Reported measurements

CeMn2Si2 (Mn moments) | measured | magnetic order antiferromagnetic